Task: give the experimental result for LiCl.
Answer: elastic constant C44 24.9 GPa

Task: give the experimental result for HgTe (290 K).
Answer: elastic constant C44 20.4 GPa

Q: What elastic constant C44 has been measured for Nb3Sn (24.5 at.% Sn, 0 K)?
A: 26.6 GPa.

Q: What elastic constant C44 has been measured for KBr?
A: 5.2 GPa.

Task: give the experimental result for (ZrO2)0.8212(Y2O3)0.1788 (cubic, 673 K).
Answer: elastic constant C44 63.3 GPa

Q: What elastic constant C44 has been measured for AlPO4 (berlinite)?
A: 43 GPa.

Task: give the experimental result for U (α, 293 K).
Answer: elastic constant C44 124 GPa

Q: What elastic constant C44 has been measured for Fe0.92O (Fm-3m, wüstite, 298 K)?
A: 44.7 GPa.

Q: What elastic constant C44 has been measured for CaF2 (adiabatic, 298 K)?
A: 33.7 GPa.

Q: What elastic constant C44 has been measured for Al?
A: 27.9 GPa.

Task: give the experimental result for Ti0.27V0.73 (bcc).
Answer: elastic constant C44 41.48 GPa

Q: What elastic constant C44 has been measured for Ti0.596Nb0.404 (bcc, annealed 65 h at 1700 C)?
A: 39.63 GPa.

Q: What elastic constant C44 has been measured for PbS?
A: 25 GPa.

Q: What elastic constant C44 has been measured for ZnO (zincite, 293 K)?
A: 46.1 GPa.

Task: give the experimental result for Ti0.728Nb0.2286Zr0.0209Ta0.0069O0.0156 (Im-3m, β (bcc), composition converted from wt%).
Answer: elastic constant C44 31 GPa

Q: What elastic constant C44 has been measured for Pb (cubic, 298 K)?
A: 14.4 GPa.